Laboratory data

compound, source, unit cell
"ErRhSn (P-62m, Fe2P type)", measured, "a = 7.519 Å, c = 3.73 Å"
KHgF3 (GdFeO3 type), measured, "a = 6.2 Å, b = 6.28 Å, c = 8.81 Å"
MgMnO3 (trigonal), measured, "a = 4.945 Å, c = 13.73 Å"
"Na0.6Ca0.4Al1.4Si2.6O8 (plagioclase, triclinic, synthesized 30 C below solidus)", measured, "a = 8.16 Å, b = 12.874 Å, c = 7.103 Å"